Measurements on S (atomisation enthalpy at 300 K, 300 K) yield a cohesive energy of 66 kcal/mol.
By experiment, one obtains for Bi (corrected to 0 K, 0 K) a cohesive energy of 48.5 kcal/mol.
Measurements on Ag (standard enthalpy of atomization at 298 K, 298 K) yield a cohesive energy of 69.12 kcal/mol.
Measurements on Cd (heat of sublimation at 25 C, 298 K) yield a cohesive energy of 27 kcal/mol.
Measurements on Ir (heat of atomization at 298 K, 298 K) yield a cohesive energy of 155 kcal/mol.
Measurements on V (sublimation enthalpy at 298 K, 298 K) yield a cohesive energy of 122.8 kcal/mol.
Measurements on Co (standard enthalpy of formation of gaseous atoms) yield a cohesive energy of 102 kcal/mol.
Measurements on Dy (heat of sublimation at 25 C, 298 K) yield a cohesive energy of 70.038 kcal/mol.
Measurements on Nb (enthalpy of atomisation at 0 K, 0 K) yield a cohesive energy of 172.76 kcal/mol.
By experiment, one obtains for BaO (298 K) a cohesive energy of 241 kcal/mol.
Measurements on Zn (sublimation energy at 25 C, 298 K) yield a cohesive energy of 31.19 kcal/mol.
By experiment, one obtains for Re (enthalpy of formation of gaseous atoms at 298 K, 298 K) a cohesive energy of 187 kcal/mol.
Measurements on Ru (heat of atomization at 25 C, 298 K) yield a cohesive energy of 144 kcal/mol.
Measurements on K (heat of sublimation) yield a cohesive energy of 21.51 kcal/mol.
Measurements on Ba (enthalpy of atomization at 298.15 K, 298 K) yield a cohesive energy of 42.5 kcal/mol.
Measurements on Cs2S (298 K) yield a cohesive energy of 191 kcal/mol.
By experiment, one obtains for U (orthorhombic, heat of sublimation) a cohesive energy of 125 kcal/mol.
By experiment, one obtains for Na (enthalpy of sublimation) a cohesive energy of 26.07 kcal/mol.
By experiment, one obtains for Sb (0 K) a cohesive energy of 62 kcal/mol.
Measurements on Pb (standard sublimation enthalpy) yield a cohesive energy of 47 kcal/mol.
By experiment, one obtains for Mg (sublimation enthalpy at 298 K, 298 K) a cohesive energy of 35 kcal/mol.
By experiment, one obtains for K (heat of sublimation at 298 K, 298 K) a cohesive energy of 21.51 kcal/mol.
Measurements on Cu (sublimation enthalpy at 298 K, 298 K) yield a cohesive energy of 81.1 kcal/mol.
By experiment, one obtains for Cr (heat of sublimation at 25 C, 298 K) a cohesive energy of 95 kcal/mol.
By experiment, one obtains for Ba (enthalpy of formation of gaseous atoms, 298 K) a cohesive energy of 42 kcal/mol.
By experiment, one obtains for Ce (heat of vaporization at 0 K, 0 K) a cohesive energy of 101.1 kcal/mol.
Measurements on SrTe yield a cohesive energy of 165 kcal/mol.
By experiment, one obtains for Zn (P63/mmc, hcp, sublimation enthalpy at 298 K, 298 K) a cohesive energy of 31.19 kcal/mol.
Measurements on Ga (atomisation enthalpy at 300 K, 300 K) yield a cohesive energy of 65 kcal/mol.
Measurements on Hg (solid, heat of atomization of the solid at its melting point) yield a cohesive energy of 15.32 kcal/mol.
Measurements on Cr (sublimation enthalpy) yield a cohesive energy of 95 kcal/mol.
By experiment, one obtains for Cr (enthalpy of atomization at 298.15 K, 298 K) a cohesive energy of 95 kcal/mol.